Experimental results

By experiment, one obtains for Ta (Im-3m, bcc, 973 K) a resistivity of 43.6 μΩ cm.
Measurements on Mg0.991Al0.009 (polycrystal, 1 wt% Al, 400 K) yield a resistivity of 8.03 μΩ cm.
Measurements on Ta (293 K) yield a resistivity of 12.45 μΩ cm.
Measurements on K (Im-3m, bcc, limit for highest purity, annealed, 273 K) yield a resistivity of 6.3 μΩ cm.
By experiment, one obtains for Pt0.805Ru0.176Ir0.019 a resistivity of 44 μΩ cm.
By experiment, one obtains for Pd0.503Ag0.497 a resistivity of 31 μΩ cm.
By experiment, one obtains for Cu0.4178Pd0.5822 (300 K) a resistivity of 46.71 μΩ cm.
By experiment, one obtains for Y2C (293 K) a resistivity of 446 μΩ cm.
Measurements on Fe0.65Ni0.35 (approximate, 36 wt% Ni) yield a resistivity of 70 μΩ cm.
Measurements on C16ICl (conductivity, in the basal plane, 298 K) yield a resistivity of 2.7 μΩ cm.
By experiment, one obtains for Ni0.99Fe0.01 (77 K) a resistivity of 1.45 μΩ cm.
By experiment, one obtains for Pt0.777Ru0.177Ir0.046 a resistivity of 43.6 μΩ cm.
Measurements on Al (293.15 K) yield a resistivity of 2.778 μΩ cm.
Measurements on Cd (conductivity, 373 K) yield a resistivity of 10 μΩ cm.
By experiment, one obtains for Ni (1400 K) a resistivity of 52.37 μΩ cm.
Measurements on NdNiO3 (film, epitaxial 80 nm film on (001) LSAT, metallic phase, approximate value, 298 K) yield a resistivity of 600 μΩ cm.
Measurements on Pd (conductivity, ideal phonon-limited part, 300 K) yield a resistivity of 10.5 μΩ cm.
Measurements on Au0.6837Pd0.3163 (350 K) yield a resistivity of 13.45 μΩ cm.
By experiment, one obtains for Li (printed as conductivity) a resistivity of 9.26 μΩ cm.
Measurements on Ru (273 K) yield a resistivity of 6.67 μΩ cm.
By experiment, one obtains for TaC (NaCl type) a resistivity of 30 μΩ cm.
By experiment, one obtains for Sc (P63/mmc, polycrystal, hcp, recommended average, 300 K) a resistivity of 52 μΩ cm.
By experiment, one obtains for Au (Fm-3m, fcc, ideal resistivity, impurity part subtracted, 273.15 K) a resistivity of 2.04 μΩ cm.
By experiment, one obtains for Mg (80 K) a resistivity of 0.557 μΩ cm.